Laboratory data

[measured] MnSi1.75: melting point = 1152 °C
[measured] K8CaSi10O25 (hexagonal): melting point = 946 °C
[measured] Ca2Sn: melting point = 1124 °C
[measured] SbCl4SbF6 (ionic, SbCl4+ SbF6-): melting point = 68 °C
[measured] Ni (99.94% Ni): melting point = 1455 °C
[measured] SrF2: melting point = 1473 °C
[measured] Yb2O3 (Sc2O3 type): melting point = 2439 °C
[measured] InAs (under 0.33 atm dissociation pressure): melting point = 943 °C